Experimental results

When C (Fd-3m, diamond, from measured c11 and c12, 298 K) is measured, the bulk modulus is 444.8 GPa.
When CaCO3 (calcite, isotropic polycrystal average) is measured, the bulk modulus is 68.3 GPa.